Experimental results

compound, source, Curie temperature [°C]
Fe2B, measured, 739